The energy gap is 0 eV for YbNi2B2C and 0 eV for Mo3C2.